composition & method & unit cell \\
\hline
Li2EuGeS4 (tetragonal, 173 K) & experiment & a = 6.54 Å, c = 7.7 Å \\
CuSeO3 (form IV) & experiment & a = 4.74 Å, b = 8.58 Å, c = 10.62 Å \\